Experiment gives Ga2O3 (C2/m, β, along perpendicular to (001), 298 K) a static permittivity of 12.4.

Experiments find that LiVO3 (along Z) has a static permittivity of 20.

Experiments find that CaTiO3 (approximate value, 293 K) has a static permittivity of 165.

Experiments find that S (at 100-1000 Hz, along c, 298 K) has a static permittivity of 4.44.

Experiments find that Ag0.8In1.2Te2.2 (298 K) has a static permittivity of 16.9.

Experiment gives PbI2 (hexagonal) a static permittivity of 21.

Experiment gives SiC (P63mc, 4H, in the basal plane) a static permittivity of 10.

Experiment gives NaCl (at 10 kHz to 10 MHz, 358 K) a static permittivity of 5.98.

Experiment gives Sr2Nb2O7 (ceramic, at 1 kHz, sintered with 1 wt% ZnO, about 96% dense, 293 K) a static permittivity of 57.

Experiment gives Ca0.3Li0.35Sm0.35TiO3 (ceramic, perovskite, at 2 GHz) a static permittivity of 114.

Experiment gives CdTe (F-43m, zincblende, clamped) a static permittivity of 9.4.

Experiments find that SiO2 (quartz, at 1 THz, along c) has a static permittivity of 4.64.

Experiments find that Y2O3 (at 1 MHz, 298 K) has a static permittivity of 10.

Experiment gives CdSe (300 K) a static permittivity of 10.2.

Experiment gives Ba2NaNb5O15 (constant strain, along a) a static permittivity of 215.

Experiment gives SiO2 (amorphous, at 1 kHz, 298 K) a static permittivity of 4.